Reported measurements

- Zn (for Cu, in the basal plane, 611 to 688 K): diffusion prefactor D0 (experimental) 2 cm²/s